Values from experiment

By experiment, one obtains for CeBr3 a melting point of 726 °C. By experiment, one obtains for Cu2CdGeTe4 (incongruent) a melting point of 545 °C. Measurements on NaAlH4 yield a melting point of 183 °C. By experiment, one obtains for PuRh2 (Fd-3m, MgCu2 type, incongruent (peritectic)) a melting point of 1340 °C. Measurements on (XeF6)2(IrF5) yield a melting point of 135 °C. Measurements on ZnP2 yield a melting point of 985 °C. Measurements on Pb3As4S9 (baumhauerite, incongruent) yield a melting point of 458 °C. Measurements on MnSi (B20) yield a melting point of 1280 °C.